Task: give the experimental result for Ni (99.9% pure, 373 K).
Answer: thermal conductivity 83.1 W/(m K)

Task: give the experimental result for Cu5Sn2Te7 (1.4e+21 carriers per cm³, metal-like, hole-doped, 300 K).
Answer: thermal conductivity 15.1 W/(m K)

Q: What thermal conductivity has been measured for Mg (P63/mmc, hcp, 293 to 573 K)?
A: 167 W/(m K).

Q: What thermal conductivity has been measured for CaMg(CO3)2 (polycrystal, dolomite, average over crystal orientations, 298 K)?
A: 5.5 W/(m K).

Task: give the experimental result for Cu0.55Ni0.45 (nominal 55Cu-45Ni alloy, 291 K).
Answer: thermal conductivity 20.5 W/(m K)

Task: give the experimental result for ZrC (Fm-3m, NaCl type).
Answer: thermal conductivity 21 W/(m K)

Q: What thermal conductivity has been measured for Cu (commercially pure, 99.9% Cu)?
A: 389 W/(m K).

Q: What thermal conductivity has been measured for Ne (solid, 4.2 K)?
A: 4.2 W/(m K).

Q: What thermal conductivity has been measured for Ho (hexagonal)?
A: 16 W/(m K).

Q: What thermal conductivity has been measured for SiC (F-43m, polycrystal, 3C, CVD, commercial PureSiC grade, 298 K)?
A: 115 W/(m K).

Q: What thermal conductivity has been measured for Al2O3 (ceramic, 99% alumina substrate)?
A: 25 W/(m K).

Q: What thermal conductivity has been measured for BN (ceramic, hexagonal, hot-pressed, perpendicular to pressing, 573 K)?
A: 28.9 W/(m K).

Q: What thermal conductivity has been measured for W (973 K)?
A: 120 W/(m K).

Task: give the experimental result for Mn (83 K).
Answer: thermal conductivity 4.982 W/(m K)

Task: give the experimental result for C (Fd-3m, diamond, synthetic, isotopically enriched, 0.07% 13C, 298 K).
Answer: thermal conductivity 3320 W/(m K)

Task: give the experimental result for Ti2AlN (lattice part, sample b, lower residual resistivity ratio, 298 K).
Answer: thermal conductivity 11 W/(m K)

Q: What thermal conductivity has been measured for Zr (673 K)?
A: 21.03 W/(m K).

Task: give the experimental result for AlN (P63mc, ceramic, wurtzite, sintered at 1800 C with 2.1 wt% calcium aluminate aid).
Answer: thermal conductivity 175 W/(m K)

Q: What thermal conductivity has been measured for Si3N4 (ceramic, typical recommended value, 373 K)?
A: 29.5 W/(m K).

Task: give the experimental result for U (Cmcm, alpha, approximate average over directions, 298 K).
Answer: thermal conductivity 25.1 W/(m K)

Task: give the experimental result for BeO (ceramic, 298 K).
Answer: thermal conductivity 285 W/(m K)

Q: What thermal conductivity has been measured for Zr?
A: 23.86 W/(m K).

Q: What thermal conductivity has been measured for CoF2 (rod axis 26 degrees from c-axis, 150 K)?
A: 15.5 W/(m K).

Q: What thermal conductivity has been measured for AgCl (smoothed by polynomial fit in temperature, 221 K)?
A: 1.287 W/(m K).

Q: What thermal conductivity has been measured for Fe (Armco iron, 99.92% pure, 293.15 K)?
A: 73.169 W/(m K).

Q: What thermal conductivity has been measured for Sb2Te3 (8.9e+19 carriers per cm³, tetradymite-type, p-type, total, in the basal plane, 300 K)?
A: 4.95 W/(m K).

Q: What thermal conductivity has been measured for CaLa2S4 (cubic, 500 K)?
A: 1.5 W/(m K).

Q: What thermal conductivity has been measured for Ti (film, 298 K)?
A: 13 W/(m K).

Task: give the experimental result for Na0.89Ca0.11Al1.11Si2.89O8 (oligoclase, bulk average, natural mineral, from water-saturated powder).
Answer: thermal conductivity 1.97 W/(m K)

Q: What thermal conductivity has been measured for Ru (smoothed fit to data, 298 K)?
A: 116.32 W/(m K).

Task: give the experimental result for Co0.88Ir0.12Sb3 (skutterudite, lattice part).
Answer: thermal conductivity 2.9 W/(m K)

Task: give the experimental result for RbBr (273 K).
Answer: thermal conductivity 3.81 W/(m K)